{"formula": "In53Pd33Ho14 (Im-3, 1/1 approximant, Tsai-type)", "source": "experimental", "unit cell": "a = 15 Å"}